Experimental results

- ErCl3 (monoclinic, 298 K): formation enthalpy (experimental) -229.1 kcal/mol
- Fe3O4 (α, 298 K): formation enthalpy (experimental) -267.9 kcal/mol
- CuO (tenorite): formation enthalpy (experimental) -37.4 kcal/mol
- (NH4)3ZrF7: formation enthalpy (experimental) -809.2 kcal/mol
- ThN (298 K): formation enthalpy (experimental) -88.5 kcal/mol
- CaSn (298 K): formation enthalpy (experimental) -38 kcal/mol
- KH (298 K): formation enthalpy (experimental) -13.8 kcal/mol
- CrO3 (298 K): formation enthalpy (experimental) -137 kcal/mol